formula & method & refractive index \\
\hline
CsLa(SO4)2(H2O)4 (P21/c, at 435 nm, greatest principal value) & experiment & 1.56 \\
(Bi2O3)(UO3)2(H2O)3 (at 589 nm, uranosphaerite, middle principal value) & experiment & 1.985 \\
Mg3B7O13Cl (at 589 nm, boracite, orthorhombic (below 265 C), greatest principal value) & experiment & 1.673 \\
NaAl(SO4)2(H2O)6 (P21/c, at 589 nm, tamarugite, middle principal value) & experiment & 1.486 \\
CeF4(H2O)2 (at 589 nm) & experiment & 1.614 \\
Mg3(SO4)B2O4(OH)2(H2O)4 (Pnma, at 589 nm, sulfoborite, greatest principal value) & experiment & 1.551 \\
Cu2(OH)3Cl (Pnma, atacamite, green light, X parallel to b, least principal value) & experiment & 1.831 \\
PbS (Fm-3m, at 589 nm, galena) & experiment & 3.9 \\
Na4Al3Si3O12Cl (at 589 nm, sodalite, mean, natural gem) & experiment & 1.48 \\
RbCa(VO3)3(H2O)5 (at 589 nm, orthorhombic, least principal value) & experiment & 1.725 \\
Bi2O3 (Fm-3m, δ) & experiment & 2.9 \\
CdTe (polycrystal, at 10000 nm, Irtran 6, 293 K) & experiment & 2.672 \\
NH4F (at 589 nm, solid, in the basal plane) & experiment & 1.3147 \\
AlH(UO2)(PO4)(OH)3(H2O)4 (at 589 nm, ranunculite, middle principal value) & experiment & 1.664 \\
NH4Co(NH3)2(NO2)4 (at 589 nm, middle principal value) & experiment & 1.73 \\
V2O4(SO3)3(H2O)16 (at 589 nm, minasragrite, greatest principal value) & experiment & 1.542 \\